Values from experiment

| compound | refractive index, experimental |
|---|---|
| SiO2 (amorphous, film, deposited from SiH4 + O2 at 450 C, contains H) | 1.44 |
| Al2O3 (sapphire, doped with about 0.1 wt% Ti3+) | 1.76 |
| Y3Al5O12 (Er-doped) | 1.83 |
| CaAs2O6 (at 589 nm, least principal value) | 1.629 |
| MnSO4(H2O)5 (at 589 nm, greatest principal value, 298 K) | 1.514 |
| Ge (diamond) | 3.95 |
| SiO2 (at 589 nm, low tridymite, middle principal value) | 1.469 |
| Ca2B5O8(OH)2Cl (Cc, at 589 nm, hilgardite, middle principal value) | 1.636 |
| CaSO4(H2O)2 (C2/c, at 589 nm, gypsum, coarse-grained natural sample, greatest principal value) | 1.53 |
| CdGeP2 (at 10600 nm, in the basal plane) | 3.1422 |
| (CaO)2(Al2O3)(H2O)8 (at 589 nm, α1, in the basal plane) | 1.52 |
| CaMgSi2O6 (C2/c, at 589 nm, diopside, greatest principal value) | 1.708 |
| AgCl (mid-infrared, rounded value) | 2 |
| Li6Te(MoO4)6(H2O)13 (at 589 nm, in the basal plane) | 1.703 |
| Cs2CuCl4 (at 589 nm, least principal value) | 1.625 |
| CsNO3 (at 589 nm, hexagonal, along c, 298 K) | 1.56 |
| CaLiAl2(Si2BeAl)O10(OH)2 (at 589 nm, bityite, least principal value) | 1.65 |
| NaKZrSi3O9(H2O)2 (Pna21, at 589 nm, georgechaoite, least principal value) | 1.578 |
| HgS (at 11000 nm, along c) | 2.8 |
| Ca2P2O7 (at 589 nm, middle principal value) | 1.599 |
| As2S3 (amorphous, at 12000 nm) | 2.3645 |
| CdS (film, at 7000 nm, evaporated film) | 2.27 |
| MgB4O7(H2O)9 (at 589 nm, in the basal plane) | 1.485 |
| NaCl (film, at 56000 nm) | 0.74 |